[experimental] Li (standard enthalpy of atomisation, not 0 K energy): cohesive energy = 162 kJ/mol
[experimental] Ca (enthalpy of atomisation at 298 K, not 0 K, 298 K): cohesive energy = 178 kJ/mol
[experimental] Sc (enthalpy of atomization): cohesive energy = 378 kJ/mol
[experimental] Rh (atomisation enthalpy at 298 K from standard-state element, 298 K): cohesive energy = 556 kJ/mol